Ge (amorphous, film, films 1-20 um thick, 300 K) by measurement -> electron mobility 0.01 cm²/(V s)
GaN (film, 7e+16 carriers per cm³, 74 um thick HVPE layer, ZnO-pretreated sapphire, Hall, 293 K) by measurement -> electron mobility 880 cm²/(V s)
PbS (rock salt, 300 K) by measurement -> electron mobility 600 cm²/(V s)
CdTe (near-intrinsic impurity level, 300 K) by measurement -> electron mobility 1050 cm²/(V s)
Hg0.805Cd0.195Te (77 K) by measurement -> electron mobility 150000 cm²/(V s)
Cu (product of measured Hall coefficient and conductivity, Hall, 300 K) by measurement -> electron mobility 32 cm²/(V s)
CdTe (pure material, phonon-limited, 300 K) by measurement -> electron mobility 1050 cm²/(V s)
InP (F-43m, 6e+15 carriers per cm³, sphalerite, n-type) by measurement -> electron mobility 5000 cm²/(V s)
PbS (film, 2e+18 carriers per cm³, n-type evaporated polycrystalline film, 0.3 um thick, approximate, 298 K) by measurement -> electron mobility 500 cm²/(V s)
GaAs (film, 7.3e+14 carriers per cm³, n-type, unintentionally doped epilayer, 300 K) by measurement -> electron mobility 8200 cm²/(V s)
TlCl (cubic) by measurement -> electron mobility 20 cm²/(V s)
In0.53Ga0.47As (highest reported, 298 K) by measurement -> electron mobility 13800 cm²/(V s)
Hg0.89Mn0.11Te (2e+15 carriers per cm³, n-type, annealed in Hg vapour, nominal composition, Hall, 77 K) by measurement -> electron mobility 210000 cm²/(V s)
CdIn2S4 (1.5e+16 carriers per cm³, grown with S excess, Hall, 125 K) by measurement -> electron mobility 33 cm²/(V s)
Si (film, 1e+17 carriers per cm³, Sb-doped, n-type, approximate value, Hall, 300 K) by measurement -> electron mobility 650 cm²/(V s)
Ge (1.1e+19 carriers per cm³, n-type, Sb-doped, Hall, 4.2 K) by measurement -> electron mobility 520 cm²/(V s)
GaP by measurement -> electron mobility 250 cm²/(V s)
Si (Fd-3m, diamond, intrinsic, 298 K) by measurement -> electron mobility 1500 cm²/(V s)
ZnO (film, 2e+20 carriers per cm³, Ga-doped, ALD film) by measurement -> electron mobility 40 cm²/(V s)
SiC by measurement -> electron mobility 1000 cm²/(V s)
SiC (cubic, 300 K) by measurement -> electron mobility 980 cm²/(V s)
InSb (4.9e+15 carriers per cm³, n-type, ohmic (low field), 77 K) by measurement -> electron mobility 150000 cm²/(V s)
Ga2O3 (C2/m, film, β, Si-doped, LPCVD on 3.5° off-axis c-sapphire, Hall, 298 K) by measurement -> electron mobility 64.45 cm²/(V s)
GaN (film, 7e+17 carriers per cm³, n-type, MOCVD layer on 6H-SiC) by measurement -> electron mobility 380 cm²/(V s)